As measured, Si0.5Ge0.5 (Fd-3m, diamond, mean distance in 1:1 solid solution) is found to have a bond length of 2.4 Å.

As measured, K2TaF7 (average, for Ta-F) is found to have a bond length of 1.97 Å.

Cs2CuCl4 (powder, one of several inequivalent bonds, on Cu-X-X-Cu path along b, for Cu-Cl, 280 K) was studied experimentally, and its bond length equals 2.204 Å.

Mn(NSF3)4(AsF6)2 (P21/c, for S-F) was studied experimentally, and its bond length equals 1.506 Å.